In the laboratory, NiIn2S4 (Fd-3m, spinel, 298 K) shows a unit cell of a = 10.5 Å. In the laboratory, Al5.65Si0.35O9.175 (mullite) shows a unit cell of a = 7.74 Å, b = 7.61 Å, c = 2.92 Å. According to lab measurements, SrAl11O16N (hexagonal) has a unit cell of a = 5.57 Å, c = 22 Å. In the laboratory, YBa2Cu3O6.39 (tetragonal) shows a unit cell of a = 3.86 Å, c = 11.79 Å. According to lab measurements, MgCaAl(PO4)2(OH)(H2O)4 (overite, orthorhombic) has a unit cell of b = 18.74 Å. In the laboratory, Na0.56WO3 (cubic, 298 K) shows a unit cell of a = 3.83 Å. According to lab measurements, (NH4)7Mn4(H2O)(B2P4O15(OH)2)2(H2PO4)(HPO4) (orthorhombic) has a unit cell of a = 17.1 Å, b = 10.72 Å, c = 22.28 Å. According to lab measurements, TaNiSi (Co2Si type) has a unit cell of a = 6.19 Å, b = 3.68 Å, c = 7.06 Å.